Measured properties

[experimental] Cr (enthalpy of atomisation at 298 K, 298 K): cohesive energy = 95 kcal/mol